Zn (P63/mmc, hcp) by measurement -> thermal conductivity 119.5 W/(m K)
Pt (2000 K) by measurement -> thermal conductivity 99.3 W/(m K)
Al0.5Ga0.5As (alloy, 298 K) by measurement -> thermal conductivity 12 W/(m K)
Nb (polycrystal, bcc, 99.97 wt%, recrystallized) by measurement -> thermal conductivity 54.1 W/(m K)